Laboratory data

composition & method & formation enthalpy [kJ/mol] \\
\hline
Co(IO3)2(H2O)2 (298 K) & experiment & -1081.9 \\
SeCl4 (monoclinic, 298 K) & experiment & -188.7 \\
CaCO3 (298 K) & experiment & -1210 \\
Pb3(AsO4)2 (P21/c, 298 K) & experiment & -1780.2 \\
PuCd2 (extrapolated to 298 K from about 490-641 K, 298 K) & experiment & -106.4 \\
ZrN (298 K) & experiment & -343 \\
FeSi2 (298 K) & experiment & -81.6 \\
LiOH (298 K) & experiment & -487.8 \\
SiO2 (cristobalite, 298 K) & experiment & -903.7 \\
Zn(NO3)2(H2O)6 (tetragonal) & experiment & -2305 \\
TiN (nonstoichiometric compound, 298 K) & experiment & -336.4 \\
K2CrO4 (298 K) & experiment & -1414.9 \\